Pb0.63Sn0.37Te (2.3e+20 carriers per cm³, p-type, 300 K) | lab-measured | electronic permittivity 32.3
SiC (ZnS structure) | lab-measured | electronic permittivity 6.7
Si (table mostly at 300 K) | lab-measured | electronic permittivity 11.7
GaN (hexagonal, 298 K) | lab-measured | electronic permittivity 5.35
CuI (F-43m, zincblende) | lab-measured | electronic permittivity 5.5
GaSb (cubic) | lab-measured | electronic permittivity 14.2
GaN (P63mc, wurtzite, along a) | lab-measured | electronic permittivity 5.35
CdGeAs2 (I-42d, chalcopyrite, in the basal plane) | lab-measured | electronic permittivity 12.253
PbS (Fm-3m, NaCl type) | lab-measured | electronic permittivity 18.5
In2O3 (film, doped with 2 at% Eu, sprayed film) | lab-measured | electronic permittivity 3.938
KI (square of refractive index) | lab-measured | electronic permittivity 2.6
LiF (Fm-3m, rocksalt, long-wavelength electronic) | lab-measured | electronic permittivity 1.92
RbCl (from n squared) | lab-measured | electronic permittivity 2.2
Pb0.7Sn0.3Te (Fm-3m, NaCl type, from magnetoplasma fit, p-type, 4.2 K) | lab-measured | electronic permittivity 39
RbF (Fm-3m, rocksalt, long-wavelength electronic) | lab-measured | electronic permittivity 1.86
ZnO (P63mc, wurtzite, in the basal plane, 300 K) | lab-measured | electronic permittivity 3.95
PrB6 (polycrystal, bound-electron part, from ε' versus squared wavelength) | lab-measured | electronic permittivity 12
SrLaAlO4 (I4/mmm, tetragonal, along c) | lab-measured | electronic permittivity 4.2
GaAs (cubic) | lab-measured | electronic permittivity 10.9
GaAs (300 K) | lab-measured | electronic permittivity 10.748
Rb6C60 (low-frequency limit of electronic response from energy loss function) | lab-measured | electronic permittivity 7.1
NaF (squared refractive index extrapolated from visible to infinite wavelength) | lab-measured | electronic permittivity 1.74
CdSnP2 (I-42d, chalcopyrite, in the basal plane) | lab-measured | electronic permittivity 10
Si (rounded value) | lab-measured | electronic permittivity 12
C (diamond, table mostly at 300 K) | lab-measured | electronic permittivity 5.5
GaN (wurtzite) | lab-measured | electronic permittivity 5.35
BP (F-43m, zinc-blende) | lab-measured | electronic permittivity 8.2
AgCl (from squared refractive index) | lab-measured | electronic permittivity 4.29
NaCl | lab-measured | electronic permittivity 2.31
ZrO2 (tetragonal, average over directions) | lab-measured | electronic permittivity 4.9
CdSe (P63mc, wurtzite, direction not indicated, 300 K) | lab-measured | electronic permittivity 6.1
CaSO4 (anhydrite, at optical frequencies, along a) | lab-measured | electronic permittivity 2.48